- Hf (293 to 923 K): linear thermal expansion coefficient (lab-measured) 5.7 10⁻⁶/K
- TiN (Fm-3m, NaCl type): linear thermal expansion coefficient (lab-measured) 9.3 10⁻⁶/K
- ZrO2 (ceramic, substantially pure body, 298 to 473 K): linear thermal expansion coefficient (lab-measured) 6.6 10⁻⁶/K
- SiO2 (SSZ-23 zeolite, pure-silica zeolite, mean linear, 323 to 773 K): linear thermal expansion coefficient (lab-measured) -10 10⁻⁶/K